- CoRh2S4 (Fd-3m, spinel): unit cell (experimental) a = 9.71 Å
- Rh50Al41Cu9 (Pm-3m, CsCl-type B2): unit cell (experimental) a = 2.97 Å
- LuTiO3 (orthorhombic): unit cell (experimental) a = 5.27 Å, b = 5.63 Å, c = 7.58 Å
- ZnFe2O4: unit cell (experimental) a = 8.44 Å
- Er2WO2.81N2.12 (Fm-3m, powder, defect fluorite): unit cell (experimental) a = 5.2 Å
- HfN (Fm-3m, NaCl type): unit cell (experimental) a = 4.5 Å
- FeTe0.8S0.2 (polycrystal, tetragonal, exposed to air 100 days): unit cell (experimental) a = 3.81 Å, c = 6.24 Å
- FeOCl (FeOCl type): unit cell (experimental) c = 7.95 Å
- Fe3P (tetragonal): unit cell (experimental) a = 9.11 Å, c = 4.46 Å
- CaAl2Si2O8 (svyatoslavite, orthorhombic): unit cell (experimental) a = 8.22 Å, b = 8.61 Å, c = 4.84 Å
- BaFe12O19 (magnetoplumbite): unit cell (experimental) a = 5.88 Å, c = 23.2 Å
- Ca5(PO4)3OH (film, hydroxyapatite, RF-sputtered on Ti blasted with 250-320 um grit, Ca/P 1.75): unit cell (experimental) a = 9.47 Å
- Cu2ZnSnSe4 (film, Cu/(Zn+Sn) = 1): unit cell (experimental) a = 5.68 Å, c = 11.34 Å
- MgCaB6O11(H2O)6 (hydroboracite): unit cell (experimental) a = 11.76 Å, b = 6.68 Å, c = 8.2 Å
- (UO2)Na2P2O7: unit cell (experimental) a = 13.26 Å, b = 8.13 Å, c = 6.97 Å
- Ti46Al20Nb31V2.2Mo0.8 (Pm-3m, B2 (CsCl type), layer in diffusion couple annealed at 1100 C; composition is that of the area examined by electron diffraction): unit cell (experimental) a = 3.25 Å
- VBr3(H2O)6: unit cell (experimental) a = 6.41 Å, b = 6.55 Å, c = 12.3 Å
- Na3MnTiSi6O15(OH)3 (P-3, tisinalite): unit cell (experimental) a = 10.02 Å, c = 12.88 Å
- MnO2 (nsutite (γ), pyrolusite-ramsdellite intergrowth): unit cell (experimental) a = 4.45 Å, b = 9.3 Å, c = 2.85 Å
- YbB6 (nominal composition, not analysed): unit cell (experimental) a = 4.15 Å
- Na8Al6Si6O24Cl2 (P-43n, sodalite): unit cell (experimental) a = 8.85 Å
- YAlO3: unit cell (experimental) a = 5.33 Å, b = 7.37 Å, c = 5.18 Å
- LiY9Si6O26 (apatite): unit cell (experimental) a = 9.34 Å, c = 6.72 Å
- KGaSnSe4 (β, monoclinic, composition K0.996Ga1.038Sn0.963Se4): unit cell (experimental) a = 7.49 Å, b = 12.58 Å, c = 18.31 Å
- NpF5: unit cell (experimental) a = 6.54 Å, b = 6.54 Å, c = 4.46 Å
- KCa2Ta3O10 (Dion-Jacobson): unit cell (experimental) a = 3.87 Å, b = 29.78 Å, c = 3.85 Å
- Mg6Fe2(CO3)(OH)16(H2O)4 (P63/mmc, sjögrenite): unit cell (experimental) a = 6.22 Å, c = 15.61 Å
- RbO2 (I4/mmm, C11, CaC2 type, face-centred tetragonal cell): unit cell (experimental) a = 5.98 Å
- Ag3CuS2 (I41/amd, jalpaite): unit cell (experimental) a = 8.67 Å, c = 11.76 Å
- K2PdF6: unit cell (experimental) a = 5.75 Å
- Ca2RuO4 (Ruddlesden-Popper type): unit cell (experimental) a = 5.39 Å, b = 5.6 Å, c = 11.77 Å
- Yb4NiB13 (P4/mnc, 298 K): unit cell (experimental) a = 7.17 Å